Measured properties

Experiment gives W (for N) a diffusion prefactor D0 of 5.4 cm²/s.

Experiments find that Ni0.689Fe0.311 (for Ni, 1087 to 1473 K) has a diffusion prefactor D0 of 0.0068 cm²/s.

Experiment gives SiO2 (amorphous, fused silica, for He, 300 to 500 K) a diffusion prefactor D0 of 0.0003 cm²/s.

Experiment gives CuI (range spans alpha and beta phases, for I, 643 to 773 K) a diffusion prefactor D0 of 7.5 cm²/s.

Experiments find that GaAs (for Mn, 700 to 1250 K) has a diffusion prefactor D0 of 0.0085 cm²/s.

Experiments find that CdS (for Ag) has a diffusion prefactor D0 of 25 cm²/s.

Experiment gives Ge (for He, 1068 to 1145 K) a diffusion prefactor D0 of 0.0061 cm²/s.

Experiments find that Ni0.97Sn0.03 (polycrystal, chemical interdiffusion, for Sn, 1223 to 1473 K) has a diffusion prefactor D0 of 2.3 cm²/s.

Experiment gives Mo0.2W0.8 (polycrystal, for W, 2073 to 3073 K) a diffusion prefactor D0 of 22 cm²/s.

Experiments find that SiO2 (amorphous, film, thin gate oxide, from heavily B-doped polysilicon, for B) has a diffusion prefactor D0 of 0.18 cm²/s.

Experiments find that Bi2Te3 (imperfect crystals, for Sn, along c, 533 to 773 K) has a diffusion prefactor D0 of 3e-08 cm²/s.

Experiment gives Ta (for C, 1723 to 2473 K) a diffusion prefactor D0 of 0.0064 cm²/s.

Experiment gives Ge (for Ag) a diffusion prefactor D0 of 0.04 cm²/s.

Experiment gives Fe (for Fe, 1082 to 1178 K) a diffusion prefactor D0 of 1.9 cm²/s.

Experiments find that TiO2 (P42/mnm, rutile, 3He, for He, along c) has a diffusion prefactor D0 of 0.000175 cm²/s.

Experiment gives Al0.9884Zn0.0116 (polycrystal, for Zn, 613 to 893 K) a diffusion prefactor D0 of 0.25 cm²/s.

Experiment gives Fe (Im-3m, α, bcc, paramagnetic range, for V) a diffusion prefactor D0 of 2.04 cm²/s.

Experiments find that Na0.04Ca0.96Al1.96Si2.04O8 (plagioclase, for O) has a diffusion prefactor D0 of 8.4e-09 cm²/s.

Experiments find that NiS (for S, in the basal plane, 1073 to 1153 K) has a diffusion prefactor D0 of 2200000 cm²/s.

Experiment gives Si (singly positive defect component, equilibrium, for In) a diffusion prefactor D0 of 415 cm²/s.

Experiments find that AgCl (for Cl, 623 to 723 K) has a diffusion prefactor D0 of 1250 cm²/s.

Experiments find that Mg2SiO4 (olivine, M2 site, for Mg, 1273 to 1423 K) has a diffusion prefactor D0 of 1.8e-08 cm²/s.

Experiments find that Cu (for O, 1073 to 1303 K) has a diffusion prefactor D0 of 0.0176 cm²/s.

Experiments find that Pt (for Pt) has a diffusion prefactor D0 of 0.048 cm²/s.